ScAlAu₂
Band gap: 0 eV

B₁₂Sc
Band gap: 0 eV